[lab-measured] Fe4(Fe(CN)6)3(H2O)15 (Prussian blue, face-centred cubic): Curie temperature = 5.6 K
[lab-measured] GdCo11.5Fe0.5B6 (R-3m): Curie temperature = 161 K